Laboratory data

Q: What density has been measured for SiO2 (amorphous, Type I, electrically fused quartz)?
A: 2.203 g/cm³.

Q: What density has been measured for Pr2O2(SO4) (texasite)?
A: 5.769 g/cm³.

Q: What density has been measured for BaMnFe6O11 (R-3m, Y-type hexagonal ferrite)?
A: 5.3 g/cm³.

Task: give the experimental result for W (Im-3m, bcc, wire).
Answer: density 19.3 g/cm³